Measured properties

[measured] Fe7Si8O22(OH)2 (C2/m, at 589 nm, grunerite, middle principal value): refractive index = 1.709
[measured] SiC (at 589.5 nm, 15R, along c, 300 K): refractive index = 2.69
[measured] S (Fddd, at 671 nm, α, greatest principal value): refractive index = 2.2158
[measured] CaMgPO4F (at 589 nm, isokite, monoclinic): refractive index = 1.594
[measured] SiO2 (amorphous, at 248.272 nm): refractive index = 1.5084
[measured] CaCO3 (at 589.3 nm, along c): refractive index = 1.4864
[measured] Y3Al5O12 (Ia-3d, at 632.8 nm, garnet, Ti-doped): refractive index = 1.84
[measured] CaSO4 (Cmcm, at 589 nm, anhydrite, greatest principal value): refractive index = 1.613
[measured] HCa2Fe2Si5O15 (at 589 nm, least principal value): refractive index = 1.713
[measured] NaFePO4 (Pnma, at 589 nm, marićite, greatest principal value): refractive index = 1.698
[measured] Na2CO3(H2O)10 (C2/c, at 589 nm, natron, greatest principal value): refractive index = 1.44
[measured] SnO2 (P42/mnm, rutile, tetragonal): refractive index = 1.9968
[measured] Si (infrared): refractive index = 3.45
[measured] VO2 (at 3400 nm): refractive index = 2.76
[measured] Yb2O3: refractive index = 1.947
[measured] Ni (at 492 nm, 49.75° angle of incidence, magneto-optic measurement, 298 K): refractive index = 1.54
[measured] (NH4)2SnCl6 (at 589 nm): refractive index = 1.678
[measured] YAlO3 (at 1000 nm, orthorhombic, least principal value, 293 K): refractive index = 1.9111
[measured] Ca4Al2O7(H2O)12 (at 589 nm, middle principal value): refractive index = 1.537
[measured] BaCl2(H2O)2 (at 589 nm, middle principal value): refractive index = 1.646
[measured] CoSeO4(H2O)6 (at 589 nm, monoclinic, least principal value): refractive index = 1.47
[measured] InAs (at 4500 nm): refractive index = 3.51
[measured] AlCl3(H2O)6 (at 589 nm, in the basal plane, 298 K): refractive index = 1.56
[measured] Pb5(AsO4)3Cl (at 589 nm, mimetite, mineral): refractive index = 2.1
[measured] Ca(UO2)2(PO4)2(H2O)10.5 (at 589 nm, autunite, natural mineral, water content 10-12 H2O, anomalously biaxial, least principal value): refractive index = 1.555
[measured] Ca2B6O11(H2O)5 (at 589 nm, colemanite, single value): refractive index = 1.59
[measured] BiF3 (at 10000 nm, thin-film databook value): refractive index = 1.64
[measured] TeO2 (P41212, at 6000 nm, paratellurite, in the basal plane): refractive index = 2.042
[measured] Na2Mg(B6O8(OH)4)2(H2O)4 (P21/c, at 589 nm, aristarainite, least principal value): refractive index = 1.484
[measured] PbF2 (film, vapour-deposited film, visible light near 500 nm): refractive index = 1.7
[measured] FeO(OH) (at 671 nm, goethite, lithium line, middle principal value): refractive index = 2.35
[measured] KH2AsO4 (I-42d, at 535 nm, tetragonal, along c): refractive index = 1.5252